Reported measurements

composition	electron mobility (measured) [cm²/(V s)]
In2O3 (film, undoped, crystalline, laser-irradiated during room-temperature deposition, Hall, 298 K)	63.3